Measured properties

## GaAs0.6P0.4 (direct)
Measured results
band gap: 1.9 eV

## NaNbO3 (orthorhombic perovskite)
Measured results
band gap: 3.45 eV

## InAs (direct, Varshni fit extrapolated to 0 K, transmission, 0 K)
Measured results
band gap: 0.43 eV

## CdTe (cubic, -43m)
Measured results
band gap: 1.56 eV

## GaSb (cubic, 0 K)
Measured results
band gap: 0.81 eV

## GaP (F-43m, zincblende, indirect, low temperature)
Measured results
band gap: 2.35 eV

## CoSb3 (Im-3, skutterudite, electron tunnelling)
Measured results
band gap: 0.05 eV

## SiC (F-43m, 3C, 77 K)
Measured results
band gap: 2.4 eV

## PbO (massicot)
Measured results
band gap: 2.8 eV

## ZnO (direct, critical point energy E0 (A), photoreflectance)
Measured results
band gap: 3.38 eV

## AlN (2H, direct)
Measured results
band gap: 6.2 eV

## GaAs0.825Sb0.175 (E0 transition; flash-evaporated films and bulk samples, optical measurement, 298 K)
Measured results
band gap: 1.12 eV

## Cs2AgBiBr6 (double perovskite, indirect)
Measured results
band gap: 2.1 eV

## K10Zn4Ge4S17 (cubic)
Measured results
band gap: 3.16 eV

## Zn0.7Mn0.3O (film)
Measured results
band gap: 4.2 eV

## PbO (indirect)
Measured results
band gap: 2.0 eV

## Si3N4 (amorphous, film)
Measured results
band gap: 4.5 eV

## CuAlS2 (approximate)
Measured results
band gap: 3.5 eV

## GaP (indirect, 300 K)
Measured results
band gap: 2.26 eV

## PbO (α, direct)
Measured results
band gap: 1.96 eV

## Cu2O (direct)
Measured results
band gap: 2.17 eV

## TlCl (Pm-3m, CsCl structure, indirect, X6+ to R6-, 4.2 K)
Measured results
band gap: 3.25 eV

## InS (β, orthorhombic, indirect)
Measured results
band gap: 2.07 eV

## Bi12SiO20 (powder, phase in a mixed-phase bismuth silicate powder)
Measured results
band gap: 3.02 eV

## GaN (P63mc, wurtzite, at Γ)
Measured results
band gap: 3.4 eV

## GeS (distorted NaCl structure, bulk)
Measured results
band gap: 1.5 eV

## CuGaSe2 (I-42d, chalcopyrite, 300 K)
Measured results
band gap: 1.68 eV

## C (Fd-3m, diamond, indirect, 300 K)
Measured results
band gap: 5.47 eV

## Hg0.788Cd0.212Te
Measured results
band gap: 0.09 eV

## S
Measured results
band gap: 2.5 eV

## CuGaSe2 (lowest of three transitions, quantum efficiency spectrum)
Measured results
band gap: 1.68 eV

## CuGa5S4Se4 (film, spray pyrolysis)
Measured results
band gap: 1.6 eV